Values from experiment

| formula | defect level above the valence band [eV], lab-measured |
|---|---|
| GaAs (acceptor, neutral to singly ionized (0/-), substitutional Ga site, for Cr) | 0.8 |
| Ge (diamond, acceptor, substitutional, for Al) | 0.01 |